Measured properties

Measurements on PtAs2 (for Pt-As) yield a bond length of 2.5 Å.
Measurements on SiO (amorphous, commercial powder, a-Si and a-SiO2-like regions, for Si-O) yield a bond length of 1.6 Å.
By experiment, one obtains for Tb (close-packed hexagonal, for Tb-Tb, 298 K) a bond length of 3.5 Å.
Measurements on CrCl3 (R-3, rhombohedral, shorter of two distances, below 240 K transition, for Cr-Cl) yield a bond length of 2.3 Å.
By experiment, one obtains for Mg2SiO4 (Pnma, forsterite, Si-O(3) bond, for Si-O, 1323 K) a bond length of 1.6 Å.
By experiment, one obtains for Li2Al2Si3O10 (P6222, high-quartz solid solution, for Li-O) a bond length of 2.1 Å.
Measurements on C (diamond, for C-C) yield a bond length of 1.5 Å.
Measurements on LiHSeO4 (O coordinated by 1 metal only, for Se-O) yield a bond length of 1.6 Å.
By experiment, one obtains for UBC (UBC type (oC12), for B-C) a bond length of 1.6 Å.
Measurements on PrOHSO4 (P21/c, shortest of nine, to sulfate oxygen, for Pr-O) yield a bond length of 2.4 Å.
By experiment, one obtains for BaTaS3 (BaNiO3 type, metal-metal distance along chain of face-sharing octahedra, for Ta-Ta) a bond length of 2.9 Å.
By experiment, one obtains for MnF2 (P42/mnm, rutile structure, four bonds to shared edges, for Mn-F) a bond length of 2.1 Å.